Laboratory data

| formula | Curie temperature [K], experimental |
|---|---|
| Pr1.5Ce0.5Fe17 (R-3m, rhombohedral Th2Zn17 type) | 264 |
| Pr0.8Eu0.2Co2P2 (I4/mmm, ThCr2Si2 type) | 282 |
| La0.8Sr0.2Co0.85Al0.15O3 (R-3c, polycrystal, rhombohedral perovskite, from inverse magnetization extrapolation at 0.1 T, cluster-glass-like ferromagnet) | 100 |
| TmFe4B | 610 |